CdBr₂ is a wide-gap material. Its gap is approximately 4.5 eV. With a gap of approximately 1.57 eV, Cd0.9Zn0.1Te is a semiconductor.